Experimental results

Q: What density has been measured for Li (400 K)?
A: 526 kg/m³.

Task: give the experimental result for CrB (CrB type).
Answer: density 6200 kg/m³